HfO2 (monoclinic, along a, 301 to 1371 K) was studied experimentally, and its linear thermal expansion coefficient equals 7.9 10⁻⁶/K.
As measured, TiC (ceramic, hot isostatically pressed powder) is found to have a linear thermal expansion coefficient of 8 10⁻⁶/K.
As measured, H2O (ice I, in the basal plane, 253 to 263 K) is found to have a linear thermal expansion coefficient of 46 10⁻⁶/K.
As measured, Al (fcc, 293 to 673 K) is found to have a linear thermal expansion coefficient of 26.7 10⁻⁶/K.
EuB6 (mean from 293 K to the range 773-1073 K) was studied experimentally, and its linear thermal expansion coefficient equals 6.9 10⁻⁶/K.
As measured, As (along c, 298 K) is found to have a linear thermal expansion coefficient of 43 10⁻⁶/K.
As measured, Zn (in the basal plane, 100 K) is found to have a linear thermal expansion coefficient of 4.1 10⁻⁶/K.
Al2O3 (ceramic, 99.6% alumina, 298 to 1073 K) was studied experimentally, and its linear thermal expansion coefficient equals 8 10⁻⁶/K.
As measured, ZrScMo2VO12 (orthorhombic, along c, 298 to 773 K) is found to have a linear thermal expansion coefficient of -7.05 10⁻⁶/K.
CaCO3 (Pnma, aragonite, principal axis 2) was studied experimentally, and its linear thermal expansion coefficient equals 16 10⁻⁶/K.
As measured, YAlO3 (along a, 300 K) is found to have a linear thermal expansion coefficient of 2.32 10⁻⁶/K.
As measured, Ni (600 K) is found to have a linear thermal expansion coefficient of 17 10⁻⁶/K.